NaLi1.5Al1.5Al6(BO3)3Si6O18(OH)3F (R3m, elbaite) by measurement -> unit cell a = 15.81 Å, c = 7.085 Å
K3HP2O7(H2O)3 by measurement -> unit cell a = 6.114 Å, b = 10.35 Å, c = 16.97 Å
Cu2S (chalcocite) by measurement -> unit cell a = 15.246 Å, b = 11.884 Å, c = 13.494 Å
Rh2O3 (R-3c, I, corundum, 298 K) by measurement -> unit cell c = 13.81 Å
Pb3CaNa(PO4)3 (P63/m, powder, apatite-type) by measurement -> unit cell a = 9.658 Å, c = 7.081 Å
(NH4)2HgNi(NO2)6 (J2_1 or related) by measurement -> unit cell a = 10.46 Å
GdH2 (Fm-3m, fluorite type) by measurement -> unit cell a = 5.297 Å
GdN (fcc) by measurement -> unit cell a = 4.97 Å